CaSO4(H2O)0.5 | lab-measured | monoclinic angle β 90.2 °
LiAl0.10Mn0.90O2 (powder, monoclinic) | lab-measured | monoclinic angle β 115.91 °
HSbO3 (powder, monoclinic, ion-exchanged from LiSbO3, about 0.12 H2O) | lab-measured | monoclinic angle β 90.75 °
Al2Si4O10(OH)2 (pyrophyllite, monoclinic) | lab-measured | monoclinic angle β 99.8 °
CaFe(SiO3)2 (diopside type, monoclinic) | lab-measured | monoclinic angle β 104.23 °
K2Mg(SO4)2(H2O)4 (leonite) | lab-measured | monoclinic angle β 95.4 °
Ba(Fe0.5Nb0.5)O3 (ceramic, monoclinic, 298 K) | lab-measured | monoclinic angle β 90.12 °
CaAl2Si6O16(H2O)4 (yugawaralite, 13 K) | lab-measured | monoclinic angle β 111.07 °